When Al2O3 (ceramic, translucent alumina, 293 to 773 K) is measured, the linear thermal expansion coefficient is 7.6 10⁻⁶/K.
When Al2O3 (ceramic, 99.9% alumina, transparent grade, 298 to 1473 K) is measured, the linear thermal expansion coefficient is 8.3 10⁻⁶/K.
Researchers measured Pt (mean up to 100 C) and found that its linear thermal expansion coefficient is 8.9 10⁻⁶/K.
When Zn (mean, mostly over 0-100 C) is measured, the linear thermal expansion coefficient is 36 10⁻⁶/K.
Researchers measured LaRu2 (293 K) and found that its linear thermal expansion coefficient is 8.8 10⁻⁶/K.
When Mg (polycrystal, 98.5% purity, sintered and hot extruded) is measured, the linear thermal expansion coefficient is 28.6 10⁻⁶/K.
When Sc2O3 (mean from room temperature to 1300 C, 298 to 1573 K) is measured, the linear thermal expansion coefficient is 9.4 10⁻⁶/K.
When Se (trigonal, in the basal plane, 300 K) is measured, the linear thermal expansion coefficient is 69.8 10⁻⁶/K.
When Al2O3 (in the basal plane, 300 K) is measured, the linear thermal expansion coefficient is 4.4 10⁻⁶/K.
Researchers measured Se (P3121, trigonal gray, in the basal plane, 291 K) and found that its linear thermal expansion coefficient is 74.1 10⁻⁶/K.
Researchers measured Li (298 K) and found that its linear thermal expansion coefficient is 46.37 10⁻⁶/K.
Researchers measured Zr (α, hcp, along c, 298 K) and found that its linear thermal expansion coefficient is 7.8 10⁻⁶/K.